| compound | melting point [°C], experimental |
|---|---|
| NaTaCl6 (table footnote: melts with decomposition) | 470 |